Reported measurements

According to lab measurements, Ta2O5 (orthorhombic) has a Vickers hardness of 1400 kgf/mm².
According to lab measurements, Fe3O4 (magnetite, natural mineral, mean of reported values) has a Vickers hardness of 581 kgf/mm².
According to lab measurements, Si3N4 (ceramic, typical structural ceramic, HV0.5) has a Vickers hardness of 1650 kgf/mm².
According to lab measurements, WC (HV10, 10 kgf load) has a Vickers hardness of 1800 kgf/mm².
According to lab measurements, Fe0.9869Rh0.0131 (188 K) has a Vickers hardness of 112 kgf/mm².
In the laboratory, CoCrFeMnNi (polycrystal, fcc, as-cast, vacuum arc melted, columnar grains) shows a Vickers hardness of 225 kgf/mm².
According to lab measurements, Pt (99.99%, vacuum annealed 3 h at 1300 C, 293 K) has a Vickers hardness of 56 kgf/mm².
In the laboratory, B4C (approximate) shows a Vickers hardness of 4000 kgf/mm².
According to lab measurements, Ti (polycrystal, spark plasma sintered and hot-extruded powder, load printed as 0.05 N) has a Vickers hardness of 261 kgf/mm².
According to lab measurements, AlN has a Vickers hardness of 1100 kgf/mm².
According to lab measurements, USn0.4Ni4.6 (microhardness) has a Vickers hardness of 588 kgf/mm².
According to lab measurements, Os (P63/mmc, hcp) has a Vickers hardness of 435 kgf/mm².
According to lab measurements, TaC (Fm-3m, NaCl type, microhardness) has a Vickers hardness of 1550 kgf/mm².
According to lab measurements, Al2O3 (R-3c, α, HV0.05) has a Vickers hardness of 2300 kgf/mm².
According to lab measurements, Mo0.8424Os0.1576 (186 K) has a Vickers hardness of 615 kgf/mm².
According to lab measurements, Al0.4CoCrFeNi has a Vickers hardness of 105 kgf/mm².
According to lab measurements, Ag (native metal, 100 g load) has a Vickers hardness of 53 kgf/mm².
According to lab measurements, Al2O3 (corundum) has a Vickers hardness of 2035 kgf/mm².
In the laboratory, Ag3SbS3 (pyrargyrite, natural mineral, mean of reported values) shows a Vickers hardness of 100 kgf/mm².
According to lab measurements, Au (Fm-3m, fcc, annealed) has a Vickers hardness of 25 kgf/mm².
In the laboratory, Mg87.5Ca5Ni7.5 (amorphous) shows a Vickers hardness of 176 kgf/mm².
According to lab measurements, Si3N4 (ceramic, 97% dense) has a Vickers hardness of 1600 kgf/mm².
In the laboratory, MgAl2O4 (Fd-3m, ceramic, spinel) shows a Vickers hardness of 1650 kgf/mm².
According to lab measurements, MgAl2O4 (polycrystal) has a Vickers hardness of 1650 kgf/mm².